Experimental results

formula & method & density [g/cm³] \\
\hline
BP & experiment & 2.9 \\
ZnS (F-43m, powder, sphalerite, relative density of pigment) & experiment & 4 \\
BaFe12O17F2 (P63/mmc, magnetoplumbite) & experiment & 5.25 \\
K2Ca4Al8(PO4)8(OH)10(H2O)9 (englishite, given as specific gravity) & experiment & 2.65 \\